Experiment gives Zn (393 K) a linear thermal expansion coefficient of 31.3 10⁻⁶/K.
Experiments find that Cd (590 K) has a linear thermal expansion coefficient of 40 10⁻⁶/K.
Experiments find that W2B has a linear thermal expansion coefficient of 6.7 10⁻⁶/K.
Experiments find that Cr0.944Fe0.056 (film, electrodeposited, 6% Fe taken as weight percent, 293 to 1073 K) has a linear thermal expansion coefficient of 10.4 10⁻⁶/K.
Experiment gives Pb (polycrystal, commercial sheet metal) a linear thermal expansion coefficient of 27 10⁻⁶/K.
Experiments find that Si3N4 (ceramic, hot-pressed, rough typical value) has a linear thermal expansion coefficient of 3.2 10⁻⁶/K.
Experiments find that Ni (99.95% Ni + Co, electrolytic and carbonyl) has a linear thermal expansion coefficient of 13.3 10⁻⁶/K.
Experiment gives CuInTe2 (I-42d, chalcopyrite, 473 to 673 K) a linear thermal expansion coefficient of 9.36 10⁻⁶/K.
Experiment gives La1.85Sr0.15CuO4 (polycrystal, no preferred orientation, 293 K) a linear thermal expansion coefficient of 12 10⁻⁶/K.
Experiments find that Ge (Fd-3m, diamond, 150 K) has a linear thermal expansion coefficient of 4.1 10⁻⁶/K.
Experiments find that TiAl (298 K) has a linear thermal expansion coefficient of 10.8 10⁻⁶/K.
Experiments find that Au0.525Cd0.475 (β' (orthorhombic), along c, 293 to 318 K) has a linear thermal expansion coefficient of -74 10⁻⁶/K.
Experiment gives Ce0.9Gd0.1O2 (ceramic, oxygen-deficient, O2-delta, 773 K) a linear thermal expansion coefficient of 12.4 10⁻⁶/K.
Experiments find that (ZrO2)0.98(Y2O3)0.02 (ceramic, 2 mol% Y2O3 stabilised, 298 to 1073 K) has a linear thermal expansion coefficient of 10.4 10⁻⁶/K.
Experiments find that TiB2 (along a, 1100 to 1800 K) has a linear thermal expansion coefficient of 7.19 10⁻⁶/K.
Experiment gives Os (in the basal plane, 823 K) a linear thermal expansion coefficient of 5.8 10⁻⁶/K.
Experiment gives MgF2 (polycrystal, 298 to 673 K) a linear thermal expansion coefficient of 11.9 10⁻⁶/K.
Experiments find that Si (Fd-3m, diamond structure, 200 K) has a linear thermal expansion coefficient of 1.44 10⁻⁶/K.
Experiment gives Tl (P63/mmc, hcp, 293 K) a linear thermal expansion coefficient of 28 10⁻⁶/K.
Experiments find that CoGa2O4 (spinel, 293 to 1273 K) has a linear thermal expansion coefficient of 9 10⁻⁶/K.
Experiment gives Se (gray hexagonal) a linear thermal expansion coefficient of 37 10⁻⁶/K.
Experiment gives Al2O3 (293 to 373 K) a linear thermal expansion coefficient of 7.74 10⁻⁶/K.
Experiment gives NiO (1273 K) a linear thermal expansion coefficient of 14.1 10⁻⁶/K.
Experiments find that Fe (α, 298 to 773 K) has a linear thermal expansion coefficient of 14.3 10⁻⁶/K.
Experiment gives GaAs (cubic, 600 K) a linear thermal expansion coefficient of 6.7 10⁻⁶/K.
Experiment gives WSi2 (tetragonal, in the basal plane, 293 to 1073 K) a linear thermal expansion coefficient of 7.5 10⁻⁶/K.
Experiments find that Zr (average over crystal axes, 100 K) has a linear thermal expansion coefficient of 4.09 10⁻⁶/K.
Experiment gives CoAl2O4 (spinel, 1073 K) a linear thermal expansion coefficient of 8.7 10⁻⁶/K.
Experiments find that SiO2 (amorphous, fused silica, approximate value, near ambient temperature, 298 K) has a linear thermal expansion coefficient of 0.5 10⁻⁶/K.
Experiments find that Er (averaged over directions, 1000 K) has a linear thermal expansion coefficient of 15.2 10⁻⁶/K.
Experiment gives Ag a linear thermal expansion coefficient of 19.42 10⁻⁶/K.
Experiment gives Fe2TiO5 (orthorhombic, along a, 293 to 1293 K) a linear thermal expansion coefficient of 0.6 10⁻⁶/K.